Laboratory data

KNa2EuSi8O19(H2O)5 (AV-9) | measured | unit cell a = 23.973 Å, b = 14.04 Å, c = 6.566 Å
Ag7GeSe5I (cubic, ambient pressure) | measured | unit cell a = 11.02 Å
LiFePO4 (olivine, Pbnm setting) | measured | unit cell b = 10.334 Å
AsI3 (R-3, BiI3 type, rhombohedral, hexagonal axes) | measured | unit cell a = 7.187 Å, c = 21.39 Å
Al4(P2S6)3 (monoclinic) | measured | unit cell a = 17.584 Å, b = 10.156 Å, c = 6.698 Å
La (Fm-3m, β, fcc, high-temperature phase, above 310 C) | measured | unit cell a = 5.303 Å
OsTe2 (Pa-3, pyrite) | measured | unit cell a = 6.382 Å
Ca10(SiO4)3(SO4)3Cl2 (P63/m, ellestadite) | measured | unit cell a = 9.67 Å, c = 6.85 Å
B12P2 (rhombohedral) | measured | unit cell a = 5.99 Å, c = 11.84 Å
HfS2 (hexagonal) | measured | unit cell a = 3.64 Å, c = 5.84 Å
Tl2Ba2Ca2Cu3O10 (I4/mmm, tetragonal I4/mmm) | measured | unit cell a = 3.9 Å, c = 35.7 Å
Cu2Te (cubic f.c.) | measured | unit cell a = 6.03 Å